Laboratory data

Pb(Ti0.48Zr0.52)O3 (ceramic, tetragonal perovskite, free, parallel to poling axis) | measured | static permittivity 730
Gd2(MoO4)3 (unclamped (constant stress), 298 K) | measured | static permittivity 10
KH2PO4 (paraelectric, point group -42m, unclamped (constant stress), along c) | measured | static permittivity 21
Ba0.65Sr0.35TiO3 (film, 100 nm film, rf sputtered, Pt electrodes) | measured | static permittivity 400
PbSe (Fm-3m, rock-salt) | measured | static permittivity 227
CdTe (5.5e+13 carriers per cm³, 10^3 to 10^5 Hz) | measured | static permittivity 11
Ba0.6Sr0.4TiO3 (film, undoped, at 100 MHz, polycrystalline film annealed at 750 C) | measured | static permittivity 450
Li2SO4(H2O)1 (epsilon33 component, 298 K) | measured | static permittivity 6.5
WO3 (approximate, low-resistivity sample, 298 K) | measured | static permittivity 1000
Ca0.3La0.1333Li0.25Nd0.25TiO3 (ceramic, microwave) | measured | static permittivity 105
Ba2ScNbO6 (ceramic, microwave) | measured | static permittivity 36
SiO2 (quartz, constant strain, in the basal plane) | measured | static permittivity 4.4
BaTiO3 (tetragonal, in the basal plane, 298 K) | measured | static permittivity 2600
Bi0.7Ba0.3Fe0.7Ti0.3O3 (ceramic, at 1 MHz, 298 K) | measured | static permittivity 500
LiF (Fm-3m, NaCl structure, 200 K) | measured | static permittivity 8.8
Si (diamond) | measured | static permittivity 12
SiO2 (amorphous, silica glass fibre, 99.99% pure) | measured | static permittivity 3.7
NH4H2PO4 (constant strain (clamped), in the basal plane) | measured | static permittivity 55
GaAs (rounded to two digits, 298 K) | measured | static permittivity 13
Ta2O5 (amorphous, film, at 1 kHz, film described as porous) | measured | static permittivity 25
ZnO (along c) | measured | static permittivity 8.9
Ba3Zn0.95Nb1.9Zr0.15O9 (ceramic, microwave frequency) | measured | static permittivity 42
ZnWO4 | measured | static permittivity 17
LiNbO3 (eps22, clamped, doped with 2% ZrO2, in the basal plane, 298 K) | measured | static permittivity 51